Experiment gives Hg5Ga2Te8 (sphalerite type, to metallic phase, increasing pressure) a transition pressure of 5.2 GPa.
Experiments find that Cs (Fm-3m, Cs III (fcc), to Cs IV (I4_1/amd)) has a transition pressure of 4.4 GPa.
Experiment gives KCN (between modifications II and IV, 193 K) a transition pressure of 1.7 GPa.
Experiments find that Y (to hR9) has a transition pressure of 12 GPa.
Experiments find that Fe (Im-3m, α (bcc), to hcp ε, forward transition under shock loading) has a transition pressure of 13 GPa.
Experiment gives PbCO3 (Pnma, cerussite, to post-aragonite phase, postulated P2122, 298 K) a transition pressure of 17 GPa.
Experiment gives Ba (P63/mmc, hP2, Mg type (hcp), to tI10.8 incommensurate host-guest structure, 298 K) a transition pressure of 13 GPa.
Experiment gives P (R-3m, As-type rhombohedral, to simple cubic, approximate, 298 K) a transition pressure of 10 GPa.